Measured properties

- BaCl2: heat of fusion (measured) 16 kJ/mol
- NaBO2: heat of fusion (measured) 36 kJ/mol
- Tl2CO3: heat of fusion (measured) 18 kJ/mol
- MgSO4: heat of fusion (measured) 15 kJ/mol